Values from experiment

## C ((100) face, diamond, oxygen-terminated)
Lab-measured results
electron affinity: 1.5 eV

## Kr (film, solid, from Xe-doped film, 30 K)
Lab-measured results
electron affinity: 0.28 eV

## Kr (Fm-3m, fcc)
Lab-measured results
electron affinity: 0.3 eV

## GaN (p-type)
Lab-measured results
electron affinity: 3.3 eV

## ZnS
Lab-measured results
electron affinity: 3.8 eV

## GaN
Lab-measured results
electron affinity: 3.3 eV

## SnS2
Lab-measured results
electron affinity: 4.2 eV

## C ((100) face, diamond, clean surface)
Lab-measured results
electron affinity: 0.65 eV

## InAs (300 K)
Lab-measured results
electron affinity: 4.9 eV

## InSb (revised for more recent band gap values)
Lab-measured results
electron affinity: 4.59 eV

## TiO2
Lab-measured results
electron affinity: 3.9 eV

## LiF (film, 15 nm nanocrystalline film on Si(001), not epitaxial)
Lab-measured results
electron affinity: 1 eV

## CdS (approximate value)
Lab-measured results
electron affinity: 4.5 eV

## GaP (cubic)
Lab-measured results
electron affinity: 4 eV

## Si (amorphous, film, hydrogenated)
Lab-measured results
electron affinity: 3.93 eV

## InSb (cubic)
Lab-measured results
electron affinity: 4.59 eV

## InN
Lab-measured results
electron affinity: 5.8 eV

## MgO (Fm-3m, rocksalt, 300 K)
Lab-measured results
electron affinity: 0.85 eV

## Cu2S (chalcocite, orthorhombic)
Lab-measured results
electron affinity: 4.3 eV

## CdSnP2 (I-42d, chalcopyrite)
Lab-measured results
electron affinity: 4.41 eV

## GaAs (F-43m, zincblende, 300 K)
Lab-measured results
electron affinity: 4.07 eV

## TiO2 ((110) face, derived from measured work function minus bulk Fermi level depth)
Lab-measured results
electron affinity: 4.8 eV

## GaN (p-type)
Lab-measured results
electron affinity: 4.1 eV

## SiC (P63mc, 4H)
Lab-measured results
electron affinity: 3.1 eV

## GaN (P63mc, wurtzite)
Lab-measured results
electron affinity: 3.3 eV

## SiC (P63mc, (0001) face, 6H)
Lab-measured results
electron affinity: 3.3 eV

## AlSb ((110) face, 300 K)
Lab-measured results
electron affinity: 3.6 eV

## CdS (300 K)
Lab-measured results
electron affinity: 4.8 eV

## GaN (P63mc, wurtzite)
Lab-measured results
electron affinity: 4.2 eV

## SiC (3C)
Lab-measured results
electron affinity: 4 eV

## Ar (solid, band gap minus photoemission threshold)
Lab-measured results
electron affinity: -0.3 eV

## SnO2 (film, 5% Mg-doped, spin-coated)
Lab-measured results
electron affinity: 4.73 eV